Measured properties

- La0.85Sr0.15Ga0.9Mg0.1O3 (Pm-3m, cubic, 773 to 1273 K): linear thermal expansion coefficient (experimental) 13.668 10⁻⁶/K
- In (I4/mmm, A6, in the basal plane): linear thermal expansion coefficient (experimental) 56 10⁻⁶/K